formula, source, defect level below the conduction band [eV]
"GaAs (deep donor, for As antisite (EL2))", measured, 0.75
"SiC (P63mc, film, 4H, hexagonal site, neutron-irradiated sample, for N)", measured, 0.05
Si (for P-vacancy pair), measured, 0.4
"SiC (R3m, 330R, donor, heavily doped, nitrogen concentration about 3e18 cm-3, for N)", measured, 0.06